Experimental results

formula, source, optical gap [eV]
"Rb3Sb (cubic, 300 K)", experimental, 1.0
"C (amorphous, film, diamond-like carbon, laser-ablated from graphite, 1064 nm, 5e11 W/cm2, 25% sp2)", experimental, 1.0
"SiC (21R, excitonic gap)", experimental, 2.92
"BaBi2O6 (PbSb2O6 type, diffuse reflectance)", experimental, 1.93